Experimental results

In the laboratory, Al (at 589.29 nm) shows a refractive index of 1.2066.
According to lab measurements, (NH4)2Co(SO4)2(H2O)6 (at 589 nm, middle principal value) has a refractive index of 1.494.
In the laboratory, NaAlSi2O6 (polycrystal, at 589 nm, jadeite, approximate gemmological reading) shows a refractive index of 1.65.
In the laboratory, BaF2 (at 10600 nm) shows a refractive index of 1.4.
In the laboratory, FeCO3 (at 589 nm, siderite, natural mineral, in the basal plane) shows a refractive index of 1.875.
In the laboratory, CuO(UO3)(H2O)2 (at 589 nm, vandenbrandite, least principal value) shows a refractive index of 1.77.
In the laboratory, CaCuSi4O10 (at 589 nm, tetragonal, along c) shows a refractive index of 1.6053.
According to lab measurements, CaFeAlSiO6 (at 589 nm, clinopyroxene, greatest principal value) has a refractive index of 1.873.
In the laboratory, Sr2SiO4 (at 589 nm, greatest principal value) shows a refractive index of 1.756.
In the laboratory, KCa4FSi8O20(H2O)8 (apophyllite, Tl light, optically positive sample, in the basal plane) shows a refractive index of 1.538.
According to lab measurements, Fe2(TeO3)2(SO4)(H2O)3 (Pnma, at 589 nm, poughite, middle principal value) has a refractive index of 1.985.
According to lab measurements, CsI (at 579 nm, 297 K) has a refractive index of 1.7886.
In the laboratory, K0.019Na0.463Ca0.518Al1.518Si2.482O8 (at 589 nm, plagioclase, heat-treated, after heat treatment, greatest principal value) shows a refractive index of 1.5621.
In the laboratory, SrF2 (at 300 nm, cubic) shows a refractive index of 1.459.
According to lab measurements, LiTaO3 (at 633 nm, trigonal (3m), in the basal plane) has a refractive index of 2.175.
According to lab measurements, KAl2(AlSi3O10)(OH)2 (at 693.5 nm, muscovite, slow ray, 48.68 um thick sheet) has a refractive index of 1.596.
In the laboratory, Al2O3 (amorphous, film, pyrolytic deposition below 800 C) shows a refractive index of 1.66.
According to lab measurements, NaCl (real part, at the TO phonon frequency of 3E13 rad/s) has a refractive index of 7.
According to lab measurements, SiO2 (quartz, far infrared, 40-1000 um window range) has a refractive index of 2.1.
According to lab measurements, CuAl6(PO4)4(OH)8(H2O)5 (at 589 nm, turquoise) has a refractive index of 1.62.
According to lab measurements, Fe4(PO4)3(OH)3(H2O)12 (at 589 nm, cacoxenite, greatest principal value) has a refractive index of 1.646.
According to lab measurements, RbBr (wavelength region 1-8 um, derived from dielectric constant) has a refractive index of 1.53.
In the laboratory, NaAlSi3O8 (albite, average) shows a refractive index of 1.529.
In the laboratory, BaSi2O5 (at 589 nm, sanbornite, greatest principal value) shows a refractive index of 1.625.
In the laboratory, Y3Al5O12 (Ia-3d, at 2097.5 nm, garnet, approximate, 2% Ho-doped, at laser wavelength) shows a refractive index of 1.8.
In the laboratory, CaTiO3 (perovskite, wavelength not stated; isotropic to weakly birefringent) shows a refractive index of 2.4.
In the laboratory, BeO (at 589 nm, mean index) shows a refractive index of 1.73.
In the laboratory, SiO (amorphous, at 248 nm) shows a refractive index of 2.001.
In the laboratory, LiNbO3 (greatest principal value) shows a refractive index of 2.273.
According to lab measurements, Al2O3 (film, at 1600 nm, substrate at 40 C) has a refractive index of 1.56.
According to lab measurements, KNbO3 (at 514.5 nm, orthorhombic, along c, 298 K) has a refractive index of 2.2116.
In the laboratory, (NH4)2H2P2O7 (at 589 nm, α, orthorhombic, least principal value) shows a refractive index of 1.495.